Experimental results

| compound | diffusion prefactor D0 [cm²/s], experimental |
|---|---|
| Cu2O (polycrystal, for O, 1300 to 1390 K) | 0.0065 |
| Al (fcc, assessed from compiled data, bulk lattice diffusion, for Al, 298 to 933 K) | 0.14 |
| Fe0.9062Si0.0938 (for Si) | 1.6 |
| Fe (Im-3m, bcc, paired with paramagnetic Q 239.7 kJ/mol, for Fe) | 2 |
| Fe0.332Cr0.238Ni0.430 (fcc, for Ni) | 1.1 |
| Fe2O3 (polycrystal, α, for O, 1443 to 1523 K) | 1e+11 |
| W (0.04 at.% Fe, for Fe, 2200 to 2800 K) | 12 |
| Nb0.4Ti0.6 (chemical interdiffusion, smoothed against composition, for Nb, 1273 to 1863 K) | 0.0038 |
| Ge (electronically intrinsic, for B, 1073 to 1173 K) | 197000 |
| Fe0.9503C0.0497 (polycrystal, for Fe, 1273 to 1573 K) | 0.029 |
| Zr (P63/mmc, polycrystal, α, for V, 873 to 1123 K) | 1.12e-08 |
| V (for H) | 0.00052 |
| NiO (for Ni, 1028 to 1973 K) | 0.015 |
| V0.8Nb0.2 (intrinsic diffusion coefficient, for Nb, 1677 to 2023 K) | 0.011 |
| Ni0.737Sb0.263 (polycrystal, for Ni, 873 to 1273 K) | 0.00063 |
| Ni (for Mo, 1400 to 1600 K) | 3 |
| Ag0.935Cd0.065 (for Cd, 844 to 1195 K) | 0.33 |
| Sc2O3 (chemical diffusion, oxidation of substoichiometric oxide in air, for O) | 0.00077 |
| Zn (P63/mmc, hcp, self-diffusion, for Zn, along c) | 0.13 |
| U (gamma, for Nb, 1063 to 1375 K) | 0.049 |
| Ni (polycrystal, paramagnetic region, for Co, 973 to 1463 K) | 0.75 |
| Mg2SiO4 (olivine, for Ni, 1422 to 1507 K) | 1.1e-05 |
| Fe (1.1 mass% C, for C, 1200 to 1500 K) | 0.49 |
| Co (chemical diffusion, 0-15.2 at% Cr, for Cr, 1273 to 1573 K) | 0.084 |